Laboratory data

composition & method & unit cell \\
\hline
C (rhombohedral graphite) & experiment & a = 2.461 Å, c = 10.062 Å \\
Tl2PbFe(NO2)6 (J2_1 or related type) & experiment & a = 10.41 Å \\
ZnS (P63mc, wurtzite, metastable phase, stable above 1020 C) & experiment & a = 3.814 Å, c = 6.258 Å \\
Eu5Sn3S12 & experiment & a = 3.924 Å, b = 11.509 Å, c = 20.219 Å \\
YPdGa2 (MgCuAl2 type) & experiment & a = 4.387 Å, b = 10.087 Å, c = 6.603 Å \\
U6Mn (tetragonal) & experiment & a = 10.265 Å, c = 5.23 Å \\
CaGeO3 (triclinic) & experiment & a = 7.269 Å, b = 7.526 Å, c = 8.094 Å \\
Co (hcp, 298 K) & experiment & a = 2.507 Å, c = 4.069 Å \\
TmCo2B2C (I4/mmm, 298 K) & experiment & a = 3.473 Å, c = 10.647 Å \\
NaCl (rock salt, natural crystal, not corrected for refraction, 298 K) & experiment & a = 5.64 Å \\
CdSr (Pm-3m, CsCl type) & experiment & a = 4.011 Å \\
Yb0.25In0.22Au0.53 (Im-3m, powder, W type, disordered cubic subcell, annealed at 500 C) & experiment & a = 3.428 Å \\